- ZnO (P63mc, film, wurtzite, spin-coated, annealed at 500 C in O2): band gap (experimental) 3.18 eV
- Si28C15N57 (film, direct, nanocrystalline ECR-CVD film, piezoreflectance): band gap (experimental) 4.4 eV
- CuAlS2 (thermal gap, 300 K): band gap (experimental) 3.5 eV
- AgI (P63mc, β, wurtzite, direct): band gap (experimental) 3.02 eV